compound & method & hole mobility [cm²/(V s)] \\
\hline
SiC (F-43m, 3C, 300 K) & experiment & 20 \\